formula, source, diffusion coefficient [cm²/s]
"Ag0.5Au0.5 (self-diffusion (tracer) coefficient in the alloy, for Au, 1273 K)", measured, 3.2e-09
"CdTe (approximate, for P, 1173 K)", measured, 1.2e-10
"Fe (unstressed, for Fe, 1023 K)", measured, 3.2e-13
"La2NiO4 (K2NiF4 type, tracer D*, oxygen-excess (4+delta), for O, 973 K)", measured, 3.2e-08
"Nb (α, for H, 393 K)", measured, 2e-05
"Al0.042Cr0.109Co0.849 (austenitic (fcc), ternary interdiffusion, diagonal coefficient, solvent as dependent component, for Cr, 1373 K)", measured, 2e-11
"SiO2 (for H, 1773 K)", measured, 2.85e-05
"Al (for Mn, 698 K)", measured, 2.3e-14